Table 1. Band gap of some solids
Material	E_g (eV)
GePt	0
GaPt	0
CePt₂Sn₂	0
NpPt₃	0
UPt₂Sn	0
UPt	0